## Na3Hg (P63/mmc, α, Na3As type)
Measured results
unit cell: a = 5.44 Å, c = 9.81 Å

## PbCO3 (aragonite)
Measured results
unit cell: a = 6.15 Å, b = 5.17 Å, c = 8.47 Å

## (Bi1.5Mg0.5)(Mg0.5Nb1.5)O7 (Fd-3m, cubic pyrochlore, nominal composition)
Measured results
unit cell: a = 10.56 Å

## CuPdF6 (monoclinic)
Measured results
unit cell: a = 8.59 Å, b = 4.87 Å, c = 13.61 Å

## Bi2Sr2Ca3Cu4O12 (film, c-axis oriented MBE film, oxygen content not determined)
Measured results
unit cell: c = 43 Å

## CuTi3 (SrPb3 type, tP4)
Measured results
unit cell: a = 4.16 Å, c = 3.59 Å

## Ca3SiO5 (M3, crystal from clinker, Z = 6)
Measured results
unit cell: a = 12.23 Å, b = 7.07 Å, c = 9.3 Å

## VO1.23 (Fm-3m, B1 (NaCl))
Measured results
unit cell: a = 4.13 Å

## UAs (Fm-3m, NaCl type)
Measured results
unit cell: a = 5.79 Å

## Ba(NO2)2(H2O)
Measured results
unit cell: a = 7.05 Å

## Ca3(PO4)2 (R3c, β)
Measured results
unit cell: a = 10.44 Å, c = 37.38 Å

## La1.85Sr0.15Cu0.8Ni0.2O4 (powder, tetragonal)
Measured results
unit cell: a = 3.79 Å, c = 13.11 Å

## Ge4Sb2Te7 (trigonal)
Measured results
unit cell: a = 4.21 Å, c = 72.79 Å

## Ni50Mn37Sn13 (10M martensite)
Measured results
unit cell: a = 4.32 Å, b = 5.62 Å, c = 21.81 Å

## Pd3Sn (Pm-3m, L1_2)
Measured results
unit cell: a = 3.97 Å

## HfTe2 (P-3m1, 1T)
Measured results
unit cell: a = 3.95 Å, c = 6.69 Å

## SiO2 (low tridymite, monoclinic, 298 K)
Measured results
unit cell: a = 18.45 Å, b = 4.99 Å

## KTiOAsO4
Measured results
unit cell: b = 6.57 Å

## NaCa8Nb9O31 (n = 4.5 ordered intergrowth)
Measured results
unit cell: b = 58.6 Å

## Ca2SiO4 (γ)
Measured results
unit cell: a = 5.08 Å, b = 6.76 Å, c = 11.22 Å

## Sc3Mg0.17Cu10.5Ga7.25 (Im-3, 1/1 approximant, YbCd6 type)
Measured results
unit cell: a = 13.5 Å

## K2SrCo(NO2)6 (J2_1 or related cubic structure)
Measured results
unit cell: a = 10.25 Å

## Ba5Sb3 (P63/mcm, Mn5Si3 type)
Measured results
unit cell: a = 9.97 Å, c = 7.73 Å

## VNCl4 (triclinic)
Measured results
unit cell: a = 7.64 Å, b = 7.14 Å, c = 5.91 Å

## H6Pb10Al20(PO4)12(SO4)5(OH)40(H2O)11 (orpheite)
Measured results
unit cell: a = 7 Å, c = 16.72 Å

## Ca8H2(PO4)6(H2O)5 (triclinic)
Measured results
unit cell: a = 19.69 Å, b = 9.52 Å, c = 6.83 Å

## PbBi4Te4S3 (clogauite-12H)
Measured results
unit cell: a = 4.28 Å, c = 23.5 Å

## LiHg (CsCl type)
Measured results
unit cell: a = 3.29 Å

## (NH4)4PaF8 (monoclinic)
Measured results
unit cell: a = 13.18 Å, b = 6.71 Å, c = 13.22 Å

## Li2RbC60 (Fm-3m, fcc, cryolite structure)
Measured results
unit cell: a = 13.9 Å

## EuNd2Se4 (I-43d, Th3P4 type)
Measured results
unit cell: a = 8.95 Å

## Nb3Sn (powder, pulverized single crystal, 288 K)
Measured results
unit cell: a = 5.29 Å